Laboratory data

MnAl2O4 (Fd-3m, cubic, for Mn, 4.2 K) | lab-measured | ordered moment 3.91 μB